Experimental results

Researchers measured TmTe (Fm-3m) and found that its zone-centre TO phonon is 115 cm⁻¹. Researchers measured RbCl (Fm-3m, NaCl type) and found that its zone-centre TO phonon is 116 cm⁻¹. When AlN (P63mc, wurtzite, E1, whisker) is measured, the zone-centre TO phonon is 669.3 cm⁻¹. Researchers measured GaAs (F-43m, zincblende, undoped, high-resistivity, 298 K) and found that its zone-centre TO phonon is 269.2 cm⁻¹. Researchers measured KBr (Fm-3m, NaCl type) and found that its zone-centre TO phonon is 117 cm⁻¹. Researchers measured Hg0.8Cd0.2Te (F-43m, zincblende, HgTe-like mode, p-type, 77 K) and found that its zone-centre TO phonon is 122 cm⁻¹. Researchers measured NaBr (low temperature) and found that its zone-centre TO phonon is 146 cm⁻¹. Researchers measured C (Fd-3m, polycrystal, diamond, laser-cut surface of polycrystalline diamond compact layer) and found that its zone-centre TO phonon is 1331.6 cm⁻¹. Researchers measured CsI and found that its zone-centre TO phonon is 64 cm⁻¹. When KCl (Fm-3m, NaCl structure, 80 K) is measured, the zone-centre TO phonon is 149 cm⁻¹. When KBr (film, frequency of maximum absorption) is measured, the zone-centre TO phonon is 113.3 cm⁻¹. When RbBr is measured, the zone-centre TO phonon is 90 cm⁻¹. Researchers measured CdS (P63mc, wurtzite, A1, along c, 298 K) and found that its zone-centre TO phonon is 228 cm⁻¹. Researchers measured Ge (zone-centre optical mode O(Γ), TO and LO degenerate) and found that its zone-centre TO phonon is 301 cm⁻¹. When SiC (F-43m, film, 3C, epitaxial film on 4H-SiC, 532 nm excitation, 298 K) is measured, the zone-centre TO phonon is 796 cm⁻¹. When GaSb (film, GaSb mode seen in dilute-Bi GaSbBi layer, approximate, 298 K) is measured, the zone-centre TO phonon is 227 cm⁻¹.